Measured properties

| composition | refractive index, lab-measured |
|---|---|
| Zn2SiO4 (at 589 nm, willemite) | 1.7 |
| NaCaB5O9(H2O)8 (at 589 nm, ulexite, least principal value) | 1.5 |
| ZnAl4(OH)12SO4(H2O)3 (at 589 nm, least principal value) | 1.5 |
| K4MnCl6 (at 589 nm, chlormanganokalite, in the basal plane) | 1.6 |
| BeO (at 590 nm, along c, 295.55 K) | 1.7 |
| GaN (P63mc, at 366.8 nm, wurtzite, 300 K) | 2.7 |
| BaF2 (at 706 nm) | 1.5 |
| S (at 671 nm, α, orthorhombic, least principal value) | 1.9 |